Reported measurements

Measurements on FeO (Fm-3m, wustite, approximate) yield a Néel temperature of 200 K.
Measurements on MnTiO3 (R-3, ilmenite, impure Bridgman crystal, from Brillouin fit to resonance data) yield a Néel temperature of 61.5 K.
Measurements on HoMn0.3Cr0.7O3 (Pnma, orthorhombic GdFeO3 type, upper of two Néel temperatures (Mn/Cr and Ho moments order separately)) yield a Néel temperature of 126 K.
Measurements on YbBa2Cu3O6.9 (rare-earth ordering, approximate value, oxygen-rich, oxygen deficiency about 0.1) yield a Néel temperature of 0.35 K.
By experiment, one obtains for Ta2Co4O9 (corundum type) a Néel temperature of 21 K.
By experiment, one obtains for KMn0.98Ni0.02F3 a Néel temperature of 90.5 K.
Measurements on FeTiO3 (ilmenite, peak of magnetization, ilmenite grains in lunar material) yield a Néel temperature of 57 K.
By experiment, one obtains for ErFeO3 (perovskite, rare-earth sublattice ordering, not Fe) a Néel temperature of 4.3 K.
Measurements on PrMnO3 (orthorhombic perovskite) yield a Néel temperature of 91 K.
Measurements on Y0.976Gd0.024 (from Brillouin-function fit of resonance inner field) yield a Néel temperature of 8.5 K.
By experiment, one obtains for DyMn6Al6 (I4/mmm, ThMn12 type, rare-earth moments order) a Néel temperature of 6 K.
Measurements on TlBa2YCu2O7 (1212 structure) yield a Néel temperature of 350 K.
By experiment, one obtains for CsCoBr3 (P63/mmc, upper transition TN1) a Néel temperature of 28.4 K.
Measurements on GdCrO3 (lower of two ordering transitions) yield a Néel temperature of 2.42 K.
Measurements on YCrO3 (orthorhombic distorted perovskite, with weak ferromagnetism) yield a Néel temperature of 141 K.
Measurements on EuTe yield a Néel temperature of 9.7 K.